{"formula": "MoSi2 (tetragonal)", "source": "measured", "unit cell": "a = 3.203 Å, c = 7.855 Å"}